[experimental] CoO (fcc): density = 6.45 g/cm³